Measured properties

Experiments find that N (solid) has a pressure derivative of the bulk modulus of 3.9.
Experiments find that NaCl (halite, 298 K) has a pressure derivative of the bulk modulus of 5.4.
Experiment gives RbCl (222 K) a pressure derivative of the bulk modulus of 5.427.
Experiments find that PbO2 (II) has a pressure derivative of the bulk modulus of 3.9.